Values from experiment

Task: give the experimental result for SbSI (most quoted value, first-order transition).
Answer: ferroelectric Curie temperature 22 °C

Q: What ferroelectric Curie temperature has been measured for Bi0.648Pb0.352Fe0.648Zr0.053Ti0.299O3 (ceramic, perovskite, rhombohedral and tetragonal phases coexist)?
A: 560 °C.

Q: What ferroelectric Curie temperature has been measured for Pb0.72La0.28TiO3 (perovskite, 28% La, nominal formula)?
A: -25 °C.

Task: give the experimental result for Pb5Ge1.5Si1.5O11 (50% of Ge replaced by Si).
Answer: ferroelectric Curie temperature 60 °C

Q: What ferroelectric Curie temperature has been measured for K3.5Na22.6Ba73.9Nb173.9O521.7 (tungsten bronze)?
A: 538 °C.

Q: What ferroelectric Curie temperature has been measured for SrBi8Ti7O27 (Pmc21, ceramic, Bi4Ti3O12-SrBi4Ti4O15 intergrowth)?
A: 610 °C.

Task: give the experimental result for KNbO3 (on heating, cubic-tetragonal transition).
Answer: ferroelectric Curie temperature 431 °C

Q: What ferroelectric Curie temperature has been measured for La2Ti2O7 (perovskite layer)?
A: 1500 °C.

Q: What ferroelectric Curie temperature has been measured for LiNbO3 (R3c, trigonal, doped with 9% MgO)?
A: 1215 °C.

Q: What ferroelectric Curie temperature has been measured for Ba0.91Ca0.09Zr0.14Ti0.86O3?
A: 61 °C.

Task: give the experimental result for PbNb2O6 (ceramic).
Answer: ferroelectric Curie temperature 543 °C

Q: What ferroelectric Curie temperature has been measured for Ba0.995Ce0.005Ti0.99875O3 (ceramic, diffuse transition, at 1 kHz, fine-grained spark-plasma-sintered)?
A: 91 °C.

Q: What ferroelectric Curie temperature has been measured for BaTiO3 (bulk, tetragonal to cubic)?
A: 130 °C.

Task: give the experimental result for LiTaO3.
Answer: ferroelectric Curie temperature 607 °C

Task: give the experimental result for PrBi4Ti3FeO15.
Answer: ferroelectric Curie temperature 740 °C

Q: What ferroelectric Curie temperature has been measured for Pb0.8Ba0.2ZrO3 (film, relaxor thin film)?
A: 135 °C.

Q: What ferroelectric Curie temperature has been measured for BaTiO3 (ceramic, approximate, from dielectric constant)?
A: 120 °C.

Q: What ferroelectric Curie temperature has been measured for Ba0.67Sr0.33Nb2O6 (on cooling)?
A: 155 °C.

Task: give the experimental result for PbTiO3 (first-order, cubic to tetragonal).
Answer: ferroelectric Curie temperature 493 °C

Q: What ferroelectric Curie temperature has been measured for Ba0.9Sr0.1TiO3 (ceramic, tetragonal)?
A: 60 °C.

Task: give the experimental result for Bi4Ti3O12 (Aurivillius, approximate, on cooling).
Answer: ferroelectric Curie temperature 672 °C

Task: give the experimental result for (Bi0.5Na0.5TiO3)0.92(BaTi0.95Hf0.05O3)0.08.
Answer: ferroelectric Curie temperature 259 °C

Q: What ferroelectric Curie temperature has been measured for BaTiO3 (cubic to tetragonal transition)?
A: 132 °C.

Task: give the experimental result for Bi3.93Ti2.9W0.1O12 (ceramic, MnO2 added).
Answer: ferroelectric Curie temperature 657 °C